When Al2O3 (R-3c, alpha, whiskers, tensile modulus) is measured, the Young's modulus is 440 GPa.
Researchers measured Sb (rhombohedral) and found that its Young's modulus is 77.42 GPa.